compound, source, zone-centre TO phonon [meV]
InP, measured, 37
"ZnSe (F-43m, zincblende, 4 K)", measured, 26
"InP (Fe-doped, coupled phonon of deep-centre emission, uncertainty 2 meV, 4.2 K)", measured, 38
ZnO, measured, 51
"HgTe (F-43m, zinc blende, 290 K)", measured, 15